Laboratory data

CuCl by measurement -> zone-centre LO phonon 25.9 meV
GaAs (film, 300 K) by measurement -> zone-centre LO phonon 36.1 meV